Experimental results

formula & method & unit cell \\
\hline
NaKZrSi3O9(H2O)2 (georgechaoite) & experiment & a = 11.84 Å, b = 12.94 Å, c = 6.73 Å \\
CdI2 (hexagonal) & experiment & a = 4.24 Å, c = 6.83 Å \\
Cs2MnF4 (tetragonal) & experiment & a = 4.31 Å, c = 14.63 Å \\
Rb3ZnBr5 & experiment & a = 9.079 Å, b = 10.496 Å, c = 13.443 Å \\
FeOOH (I4/m, akaganéite (β), hollandite type, mineral contains some Cl and H2O) & experiment & a = 10.48 Å, c = 3.028 Å \\
Fe8.88S10 (pyrrhotite-5C, 100 K) & experiment & a = 6.848 Å, b = 28.584 Å, c = 6.852 Å \\
(NH4)2SrFe(NO2)6 (J2_1 or related type, cubic) & experiment & a = 10.36 Å \\
Y2O2Bi (powder) & experiment & a = 3.873 Å, c = 13.247 Å \\
Er1.181Fe4B4 (298 K) & experiment & a = 6.97 Å \\
MgB2O4(H2O)3 (P42, tetragonal) & experiment & a = 7.62 Å, c = 8.19 Å \\
Ca4Al2Fe2O10 & experiment & b = 14.42 Å \\
K2NiF4 (powder, 298 K) & experiment & a = 4.008 Å, c = 13.064 Å \\
MgSiO3 (clinoenstatite) & experiment & a = 9.605 Å, b = 8.813 Å, c = 5.166 Å \\
Ag3SbS3 (pyrargyrite) & experiment & a = 11.02 Å, c = 8.73 Å \\
LaNi5H0.40 (P6/mmm) & experiment & a = 5.025 Å, c = 3.991 Å \\
Fe (Fm-3m, γ, fcc, phase stable above 912 C) & experiment & a = 3.647 Å \\
NaSi11O20.5(OH)4(H2O)3 (kenyaite, tetragonal, natural) & experiment & a = 12.81 Å, c = 19.875 Å \\
Cu8SiSe6 (orthorhombic) & experiment & b = 7.218 Å \\
Cu2ZnSnSe4 (I-4, kesterite) & experiment & a = 5.68 Å \\
Ti4AlN3 (413 MAX phase) & experiment & a = 2.988 Å, c = 23.372 Å \\
BaAl2Si3O10(H2O)4 (edingtonite) & experiment & a = 9.55 Å, b = 9.665 Å, c = 6.523 Å \\
Ba(Ho0.5Nb0.5)O3 (Fm-3m, (NH4)3FeF6 type ordered perovskite) & experiment & a = 8.434 Å \\
Sr(Mg0.5Te0.5)O3 (Fm-3m, (NH4)3FeF6 type) & experiment & a = 7.94 Å \\
W2N (P-3, film, δ_H^II) & experiment & a = 2.89 Å, c = 22.85 Å \\